| composition | density [g/cm³], lab-measured |
|---|---|
| Fe3C (Pnma, cementite) | 7.662 |
| Mg51Zn20 (Immm, directly measured density) | 3 |
| DyBe13 | 3.459 |
| Bi0.95Tm0.05FeO3 (ceramic, X-ray density, nominal composition, minor impurity phases present) | 8.35 |
| C (denser of two forms listed) | 3.52 |
| Mg3B7O13Cl (Pca21, boracite, orthorhombic) | 2.95 |
| Sn (white tin, tetragonal, 288 K) | 7.29 |
| In14Sn5S26 (monoclinic, high-temperature form, experimental density) | 4.98 |
| Fe7Si8O22(OH)2 (grünerite) | 3.6 |
| Cd | 8.643 |
| P (amorphous, red-I) | 2.16 |
| Cu (hard-drawn wire, from specific gravity) | 8.89 |
| Ba3Si4Ta6O23 (P-62m, X-ray density) | 6.04 |
| Na2Ca(SO4)2 (glauberite) | 2.77 |
| LiYb(MoO4)2(H2O)2 (powder, 298 K) | 4.21 |
| Re2O7 | 6.14 |